Values from experiment

K2Sb2(SO4)4 (277 K) was studied experimentally, and its density equals 3.3396 g/cm³.

KBr (293 K) was studied experimentally, and its density equals 2.75 g/cm³.

Y4Si3O12 (hexagonal) was studied experimentally, and its density equals 4.39 g/cm³.

B4C (ceramic, near-full-density sintered or hot-pressed) was studied experimentally, and its density equals 2.51 g/cm³.

LuCl3 (C2/m, Ce-doped, 10 mol%) was studied experimentally, and its density equals 4 g/cm³.

Mg0.82Fe1.18SiO4 (Pnma, olivine) was studied experimentally, and its density equals 3.88 g/cm³.

SrSO4 (celestite, listed as specific gravity) was studied experimentally, and its density equals 3.96 g/cm³.

N2H5N5 (solid) was studied experimentally, and its density equals 1.583 g/cm³.

As measured, Rh (Fm-3m, fcc, 293 K) is found to have a density of 12.42 g/cm³.

As measured, TlGdTe2 (monoclinic) is found to have a density of 7.17 g/cm³.

As measured, Ga (C2/c, β, monoclinic, metastable form, at its melting point, 256.85 K) is found to have a density of 6.22 g/cm³.

As measured, Al2O3 (ceramic, purity above 99.5%) is found to have a density of 3.97 g/cm³.